Values from experiment

[experimental] Ge (2.5e+19 carriers per cm³, p-type, B-implanted and annealed layer): hole mobility = 300 cm²/(V s)
[experimental] Sb2Te3 (film, 2.8e+19 carriers per cm³, p-type, in film plane, mixed (00l) + (1011) orientation, 298 K): hole mobility = 430 cm²/(V s)
[experimental] AgBr (Fm-3m, NaCl type, intrinsic or lightly doped, 300 K): hole mobility = 2 cm²/(V s)
[experimental] Ge (maximum mobility): hole mobility = 1900 cm²/(V s)
[experimental] GaSb (F-43m, 1e+16 carriers per cm³, zincblende, p-type, 78 K): hole mobility = 6000 cm²/(V s)
[experimental] SnO (film, 2.5e+17 carriers per cm³, α (PbO structure), p-type epitaxial (001) film, in the basal plane, Hall, 298 K): hole mobility = 2.4 cm²/(V s)
[experimental] CdSb (300 K): hole mobility = 1000 cm²/(V s)
[experimental] InAs (approximate value, 300 K): hole mobility = 460 cm²/(V s)
[experimental] C (Fd-3m, film, 3.4e+16 carriers per cm³, diamond, p-type, as-grown, B-doped 3e19 cm-3, Hall): hole mobility = 31 cm²/(V s)
[experimental] Sn0.975Mn0.025Te (5.4e+20 carriers per cm³, p-type, low temperature (1.5-20 K)): hole mobility = 108 cm²/(V s)
[experimental] Ge (Fd-3m, diamond, lattice (intrinsic) mobility, 300 K): hole mobility = 1900 cm²/(V s)
[experimental] Ge (low doping, 300 K): hole mobility = 1900 cm²/(V s)
[experimental] ZnO (film, 2.8e+19 carriers per cm³, p-type, Ga-doped sputtered film, N-implanted 1e16 cm-2, annealed in N2 at 400 C, Hall): hole mobility = 0.6 cm²/(V s)
[experimental] PbSe (intrinsic, 298 K): hole mobility = 1500 cm²/(V s)
[experimental] ZnCr2Se4 (Fd-3m, 1e+18 carriers per cm³, spinel, doped with 0.24 at% Cu, vacuum annealed, Hall, 298 K): hole mobility = 4 cm²/(V s)
[experimental] PbTe (5.6e+17 carriers per cm³, p-type, Ag-doped, Hall, 77 K): hole mobility = 430 cm²/(V s)
[experimental] Pb0.985K0.015Te0.70Se0.25S0.05 (4.9e+19 carriers per cm³, p-type, K-doped, Hall, 298 K): hole mobility = 269 cm²/(V s)
[experimental] GaSb (pure material, phonon-limited, 300 K): hole mobility = 850 cm²/(V s)
[experimental] Si (Fd-3m, diamond): hole mobility = 435 cm²/(V s)
[experimental] Ru0.5Pd0.5Sb3 (Im-3, 1e+20 carriers per cm³, skutterudite, p-type, 298 K): hole mobility = 53 cm²/(V s)
[experimental] MnTe (1e+18 carriers per cm³, p-type, hole density as measured at 77 K, 307 K): hole mobility = 1.2 cm²/(V s)
[experimental] Bi2Te3 (in the basal plane, 293 K): hole mobility = 510 cm²/(V s)
[experimental] ZnSe (film, p-type, N-doped, 0.40e17 cm-3 holes at 293 K, Hall, 77 K): hole mobility = 596 cm²/(V s)
[experimental] ZnSe (film, p-type, N-doped epilayer, hole density 1.83e17 cm-3 at 293 K, Hall, 77 K): hole mobility = 239 cm²/(V s)
[experimental] C (monolayer, graphene, p-type, grown on diamond with Cu catalyst, sheet hole density 1.2e13 cm-2, Hall, 298 K): hole mobility = 410 cm²/(V s)
[experimental] Xe (solid, solid at triple point, drift): hole mobility = 0.02 cm²/(V s)
[experimental] GaAs0.9Sb0.1 (film, vapour-grown single-crystal epitaxial film, 77 K): hole mobility = 160 cm²/(V s)
[experimental] HgBr0.5I1.5: hole mobility = 0.01 cm²/(V s)
[experimental] Hg0.71Cd0.29Te (approximate, p-type wafers, 1 to 5e16 holes per cm3, 77 K): hole mobility = 250 cm²/(V s)
[experimental] HgI2 (approximate, in the basal plane, 298 K): hole mobility = 23 cm²/(V s)
[experimental] Sb2Te3 (film, 2.4e+18 carriers per cm³, p-type, grown by ALD at 80 °C, 298 K): hole mobility = 270 cm²/(V s)
[experimental] Mg3Sb2 (polycrystal, 1.8e+18 carriers per cm³, ball milled, spark plasma sintered, 298 K): hole mobility = 28 cm²/(V s)